formula & method & magnetic order \\
\hline
YFe6Sn6 (orthorhombic, Fe sublattice) & experiment & antiferromagnetic \\
AgF2 (ferromagnetic layers coupled antiferromagnetically) & experiment & antiferromagnetic \\
MnN (fct) & experiment & antiferromagnetic \\
MnCO3 (can show weak ferromagnetism from canting) & experiment & antiferromagnetic \\
SmPt2Si2 & experiment & antiferromagnetic \\
ErMnO3 (hexagonal) & experiment & antiferromagnetic \\
GdNiSi2 (Cmcm, CeNiSi2 type) & experiment & antiferromagnetic \\
Mn2.4Pt0.6Ga (compensated) & experiment & ferrimagnetic \\
Fe2O3 (maghemite (γ), defective spinel-type structure) & experiment & ferrimagnetic \\
Fe2SiO4 (Pnma, olivine, below 20 K) & experiment & antiferromagnetic \\
Sm (hexagonal) & experiment & antiferromagnetic \\
Au4Mn (ordered) & experiment & ferromagnetic \\
Mn5Ge3 (P63/mcm, film, D8_8, epitaxial on Ge(111)) & experiment & ferromagnetic \\
Yb3Fe5O12 (Ia-3d, garnet) & experiment & ferrimagnetic \\
Ca2Fe2O5 (brownmillerite, Gx-type) & experiment & antiferromagnetic \\
DyTiO3 (Pnma, perovskite, FxCy configuration) & experiment & ferrimagnetic \\
MnRh2O4 (Fd-3m, normal spinel) & experiment & antiferromagnetic \\
Gd1.6Bi1.4Fe5O12 & experiment & ferrimagnetic \\
Ce0.9La0.1Os2Al10 & experiment & antiferromagnetic \\
La0.38Eu0.29Ca0.33MnO3 (Pnma, polycrystal, orthorhombic Pbnm) & experiment & antiferromagnetic \\
PbCr0.33Mn0.33W0.33O3 (perovskite) & experiment & antiferromagnetic \\
PuSb (Fm-3m, NaCl type) & experiment & ferromagnetic \\
Sc2FeRu5B2 (P4/mbm, Ti3Co5B2 type) & experiment & antiferromagnetic \\
PbFe12O19 (hexagonal ferrite) & experiment & ferrimagnetic \\
Li3Ni2SbO6 & experiment & antiferromagnetic \\
FeTe (H (hexagonal), 2D thin layers) & experiment & ferromagnetic \\
LaCrAsO (P4/nmm, ZrCuSiAs type, checkerboard type) & experiment & antiferromagnetic \\
NaCr2O4 (Pnma, polycrystal, CaFe2O4 type) & experiment & antiferromagnetic \\
GdCu2Si2 (simple collinear) & experiment & antiferromagnetic \\
Dy (low temperature) & experiment & ferromagnetic \\
Fe2O3 (R-3c, hematite, below Morin transition near 260 K) & experiment & antiferromagnetic \\
Cu2MnAl (chemically ordered) & experiment & ferromagnetic \\